- K4Ti3S14 (113 K): unit cell (lab-measured) a = 20.91 Å, b = 7.92 Å, c = 12.84 Å
- CoSeTe (P-3m1, CdI2 type): unit cell (lab-measured) a = 3.7 Å, c = 5.09 Å
- SmP3O9(H2O)5 (monoclinic): unit cell (lab-measured) a = 13.89 Å, b = 11.5 Å, c = 7.72 Å
- Pd6.5SnTe2 (tetragonal): unit cell (lab-measured) a = 4 Å, c = 20.93 Å
- CaMn(SiO3)2 (bustamite, 298 K): unit cell (lab-measured) a = 7.74 Å, b = 7.16 Å, c = 13.82 Å
- PrBa2Cu2.4Ni0.6O7 (ceramic, oxygen content 7-δ): unit cell (lab-measured) a = 3.9 Å, b = 3.92 Å, c = 11.67 Å
- FeTiO3 (R-3, ilmenite, 298 K): unit cell (lab-measured) a = 5.09 Å, c = 14.07 Å
- CeTl (Pm-3m, CsCl type, 298 K): unit cell (lab-measured) a = 3.89 Å
- LiHfSe2 (along c): unit cell (lab-measured) c = 6.64 Å
- Os (hexagonal, 298 K): unit cell (lab-measured) a = 2.73 Å
- IrO2 (P42/mnm, rutile): unit cell (lab-measured) a = 4.51 Å, c = 3.15 Å
- Fe2P (C22): unit cell (lab-measured) a = 5.87 Å, c = 3.46 Å
- LiFeSi2O6 (clinopyroxene): unit cell (lab-measured) a = 9.67 Å, b = 8.67 Å, c = 5.29 Å
- H2O (Fd-3m, ice Ic, 98 K): unit cell (lab-measured) a = 6.35 Å
- Po (Pm-3m, simple cubic): unit cell (lab-measured) a = 3.36 Å
- (NH4)6(AuCl4)3Ag2Cl5: unit cell (lab-measured) a = 20.86 Å, b = 11.2 Å, c = 6.61 Å